composition	transition pressure (lab-measured) [kbar]
RbMnCl3 (6H, to 3C perovskite, 973 K)	7
Si (amorphous, film, evaporated; to metallic distorted beta-Sn type)	100
CaCO3 (R-3c, calcite, to calcite II, below 200 C)	15
RbBr (Fm-3m, Fm3m (NaCl structure), to Pm3m (CsCl structure), on compression)	4.9